AlN (P63mc, film, wurtzite, epitaxial film) by measurement -> elastic constant C33 395 GPa
Y (hexagonal, adiabatic, 298 K) by measurement -> elastic constant C33 76.9 GPa